[measured] CoSb2 (P21/c, arsenopyrite type, for Sb-Sb, 298 K): bond length = 2.82 Å